Laboratory data

Task: give the experimental result for FeCoF5(H2O)2.
Answer: magnetic order ferrimagnetic

Task: give the experimental result for CoO (cubic).
Answer: magnetic order antiferromagnetic

Task: give the experimental result for Pb3Fe2WO9 (perovskite).
Answer: magnetic order antiferromagnetic

Task: give the experimental result for CoAl0.1Fe1.9O4 (Fd-3m, powder, spinel, 10 K).
Answer: magnetic order ferrimagnetic

Q: What magnetic order has been measured for Fe5Sn3 (P63/mmc, B8_2)?
A: ferromagnetic.

Task: give the experimental result for Sm0.45Sr0.55MnO3 (Pnma, Mn spins, insulating).
Answer: magnetic order antiferromagnetic

Q: What magnetic order has been measured for Pd0.97Gd0.03?
A: ferromagnetic.

Task: give the experimental result for Co (Im-3m, film, bcc, metastable epitaxial phase).
Answer: magnetic order ferromagnetic

Task: give the experimental result for La1.2Sr1.8Mn2O7 (bilayer manganite).
Answer: magnetic order ferromagnetic

Task: give the experimental result for NdFeO3 (Pnma, orthorhombic perovskite, Fe sublattice, canted with weak ferromagnetism).
Answer: magnetic order antiferromagnetic

Task: give the experimental result for HfMnP.
Answer: magnetic order ferromagnetic

Q: What magnetic order has been measured for NiFeVO4 (spinel)?
A: ferrimagnetic.

Task: give the experimental result for Fe2O3 (hematite, easy-plane type with weak ferromagnetism above 260 K).
Answer: magnetic order antiferromagnetic

Task: give the experimental result for BiFeO3 (perovskite, G-type, incommensurate cycloidal).
Answer: magnetic order antiferromagnetic

Task: give the experimental result for EuS (Fm-3m, rocksalt).
Answer: magnetic order ferromagnetic

Task: give the experimental result for Fe80B20 (amorphous).
Answer: magnetic order ferromagnetic

Q: What magnetic order has been measured for CePdAl (partially ordered, one third of moments disordered)?
A: antiferromagnetic.

Q: What magnetic order has been measured for SmTiO3?
A: antiferromagnetic.

Q: What magnetic order has been measured for CrI3 (film, bilayer, antiferromagnetic coupling between layers)?
A: antiferromagnetic.

Q: What magnetic order has been measured for Gd22Fe74.6Co3.4?
A: ferrimagnetic.

Task: give the experimental result for CoS (P63/mmc, NiAs type).
Answer: magnetic order antiferromagnetic

Q: What magnetic order has been measured for DyCd6 (powder, 3.5 K)?
A: antiferromagnetic.

Task: give the experimental result for Ba2IrO4.
Answer: magnetic order antiferromagnetic

Q: What magnetic order has been measured for TlMnCl3 (G-type, canted below 108 K)?
A: antiferromagnetic.